compound & method & unit cell \\
\hline
HfCoGe2 (I4/mmm, TiNiSi2 type, tetragonal) & experiment & a = 13.16 Å, c = 5.21 Å \\